Laboratory data

| composition | unit cell, experimental |
|---|---|
| Ag8SiSe6 (cubic, 298 K) | a = 10.87 Å |
| Mo13Ge23 (tP144 chimney-ladder) | a = 5.99 Å, c = 63.54 Å |